Experimental results

formula, source, monoclinic angle β [°]
SnF2 (monoclinic), experimental, 109
"ZnK4(P3O9)2(H2O)6 (first reported as tetrahydrate, later identified as hexahydrate)", experimental, 124
"F (α, mC8)", experimental, 102
KB3H6O8 (163 K), experimental, 104
Mo2As3, experimental, 125
"Ca2SiO4 (powder, β, stabilised with 0.5% B2O3)", experimental, 95
Al2(UO2)3(PO4)2(OH)6(H2O)10 (phuralumite), experimental, 112
"PbTm0.5Nb0.5O3 (ceramic, perovskite, pseudo-monoclinic, pseudo-monoclinic perovskite subcell, 298 K)", experimental, 91
Sr2Al(PO4)2(OH) (goedkenite), experimental, 114
(Hg2)2(H2PO4)(PO4), experimental, 111
ScVTe2O8, experimental, 93
"Ca2SiO4 (larnite, monoclinic)", experimental, 95
ZrS3, experimental, 97
"Na2Zn(SO4)2(H2O)4 (changoite, slightly deuterated)", experimental, 100
"CaTi0.05Sn0.95SiO5 (malayaite, 298 K)", experimental, 113
K2S2O5 (K0_1 type), experimental, 103
TlYTe2 (monoclinic), experimental, 110
"LiEuO2 (α, monoclinic)", experimental, 103
"WO2 (δ, monoclinic, distorted rutile type)", experimental, 119
AlCs6Sb3, experimental, 101
Cu2Ca2Si3O10(H2O)2 (kinoite), experimental, 96
BaAl2Si2O8 (celsian), experimental, 115
Cu2V2O7 (ziesite (β)), experimental, 110
CsGd(SO4)2(H2O)4, experimental, 94